Measured properties

V2O4 (298 K) | measured | heat capacity 117 J/(mol K)
Fe4N (298.15 K) | measured | heat capacity 123 J/(mol K)
AuMg3 (mean over 17-100 C, 290 to 373 K) | measured | heat capacity 97 J/(mol K)
S | measured | heat capacity 25 J/(mol K)
Cr2FeO4 (298 K) | measured | heat capacity 134 J/(mol K)
KAl3Si3O10(OH)2 (muscovite mica, mean over 293-373 K, 293 to 373 K) | measured | heat capacity 346 J/(mol K)
CoAsS (283 to 373 K) | measured | heat capacity 69 J/(mol K)
CaF2 (Kodak Irtran 3) | measured | heat capacity 67 J/(mol K)
Sc (298 K) | measured | heat capacity 25 J/(mol K)
SiO2 (P42/mnm, stishovite, 298 K) | measured | heat capacity 43 J/(mol K)
Ag (historical 1819 data) | measured | heat capacity 25 J/(mol K)
Mo | measured | heat capacity 25 J/(mol K)
AlI3 (298 K) | measured | heat capacity 99 J/(mol K)
MnCl2 (R-3m, 298 K) | measured | heat capacity 73 J/(mol K)
InAs (300 K) | measured | heat capacity 47 J/(mol K)
As2O3 | measured | heat capacity 96 J/(mol K)